Q: What resistivity has been measured for Zn (293 K)?
A: 6.2 μΩ cm.

Task: give the experimental result for C (P63/mmc, graphite, conductivity, in the basal plane).
Answer: resistivity 40 μΩ cm

Task: give the experimental result for Na (printed as conductivity, 298 K).
Answer: resistivity 4.7 μΩ cm

Q: What resistivity has been measured for Au0.0870Pd0.9130 (293 K)?
A: 16 μΩ cm.